PbMo6Se8
Band gap: 0 eV

CuInSnSe4
Band gap: 0.71 eV

cadmium selenide (CdSe)
Band gap: 1.74 eV

Mo4Ru2Se8
Band gap: 1.3 eV